Values from experiment

formula & method & density [g/cm³] \\
\hline
Mg3ClB7O13 (boracite, specific gravity of mineral) & experiment & 2.95 \\
Ba(Gd0.5Sb0.5)O3 (perovskite-type) & experiment & 7.175 \\
Ni (Fm-3m, fcc, 99.0% pure commercial grade) & experiment & 8.9 \\
Os (X-ray density) & experiment & 22.7 \\
K2CO3(H2O)1.5 & experiment & 2.16 \\
V (initial density of shock-test sample) & experiment & 6.1 \\
NaAlSi3O8 (albite, triclinic) & experiment & 2.62 \\
Al3(PO4)2(OH)3(H2O)5 (wavellite) & experiment & 2.4 \\
Fe2(PO4)(SO4)(OH)(H2O)5 (diadochite (destinezite)) & experiment & 2.33 \\
Ni2O3 & experiment & 4.84 \\
SnSO4 (experimental, not X-ray) & experiment & 4.15 \\
FeAsTe (P21/c, arsenopyrite type, 298 K) & experiment & 7.98 \\
Mg2SiO4 (forsterite, average of 10 measurements, synthetic Czochralski crystal, 296 K) & experiment & 3.222 \\
Al3Mg2 (β, 298 K) & experiment & 2.3 \\
As (rhombohedral, 298 K) & experiment & 5.77 \\
WO2 (monoclinic, X-ray density) & experiment & 10.82 \\
Sm4InSbS9 (tetragonal, calculated from X-ray cell) & experiment & 5.402 \\
CaSO4(H2O)2 (gypsum, from specific gravity) & experiment & 2.3 \\
HfC (cubic) & experiment & 12.76 \\
NaCu2(SO4)2(OH)(H2O) (natrochalcite) & experiment & 3.49 \\
PbSO4 (anglesite) & experiment & 6.3 \\
KIO3 (monoclinic, 298 K) & experiment & 3.89 \\
NiSeO3(H2O)2 (P21/c, ahlfeldite, calculated from X-ray cell) & experiment & 3.51 \\
SiO2 (P41212, α-cristobalite, 296 K) & experiment & 2.331 \\